The energy gap is 0 eV for RhGe4, 0.7 eV for RhSe3, 0 eV for LaRhSi and 0 eV for CaRh2.